Measurements on Rb2Th(MoO4)3 (monoclinic) yield a monoclinic angle β of 104.05 °.

By experiment, one obtains for ThSiO4 (huttonite) a monoclinic angle β of 104.92 °.

By experiment, one obtains for YTa0.9Nb0.1O4 (powder, M' (monoclinic), Eu-activated phosphor, Li2SO4 flux) a monoclinic angle β of 96.45 °.

By experiment, one obtains for Pb2MnWO6 (monoclinic) a monoclinic angle β of 90.2 °.

By experiment, one obtains for Ca3Co4O9 a monoclinic angle β of 98.4 °.

By experiment, one obtains for Cu4ZnGe2Se7 (monoclinic) a monoclinic angle β of 98.693 °.

By experiment, one obtains for Cu2Mg2(CO3)(OH)6(H2O)2 (callaghanite) a monoclinic angle β of 107.3 °.

Measurements on Gd2SiO5 (A-RE2SiO5 type) yield a monoclinic angle β of 107.52 °.

By experiment, one obtains for BaAl2Si6O16(H2O)5 (Ba analog of brewsterite, natural, Italy, slightly impure) a monoclinic angle β of 94.5 °.

Measurements on SnCl(GaCl4) (powder) yield a monoclinic angle β of 119.28 °.

By experiment, one obtains for Pb5TeO8 (monoclinic) a monoclinic angle β of 91.04 °.

Measurements on Ca3Co4O9 (ceramic, misfit-layered) yield a monoclinic angle β of 98.11 °.

By experiment, one obtains for Na2Ti7O15 a monoclinic angle β of 96.5 °.

By experiment, one obtains for Na3Zr2Si2PO12 (NASICON, monoclinic) a monoclinic angle β of 123.85 °.

By experiment, one obtains for TcTe2 (monoclinic) a monoclinic angle β of 101.26 °.

Measurements on CaCO3 (vaterite, proposed monoclinic cell, C2/c) yield a monoclinic angle β of 118.94 °.

By experiment, one obtains for BaIrO3 (9R, refined composition BaIrO2.94) a monoclinic angle β of 103.27 °.

By experiment, one obtains for S4N4HFeCl4 a monoclinic angle β of 104.52 °.

Measurements on Li2TiO3 (ceramic, β, biphasic sample, nominal 20 mol% Li2TiO3 in Li4SiO4) yield a monoclinic angle β of 99.854 °.

By experiment, one obtains for Pr2(OH)4SO4(H2O)2 (powder) a monoclinic angle β of 90.391 °.

By experiment, one obtains for Al(OH)3 (gibbsite) a monoclinic angle β of 94.5 °.

Measurements on Bi2O3 (α) yield a monoclinic angle β of 112.8 °.

Measurements on Co3(AsO4)2(H2O)8 (erythrite) yield a monoclinic angle β of 105 °.

Measurements on RhP2 (arsenopyrite, 298 K) yield a monoclinic angle β of 112.92 °.